{"formula": "Nd (ordering of cubic sites)", "source": "experimental", "Néel temperature [K]": 7.5}
{"formula": "NdCu2In (Fm-3m, L2_1 (Heusler))", "source": "experimental", "Néel temperature [K]": 2}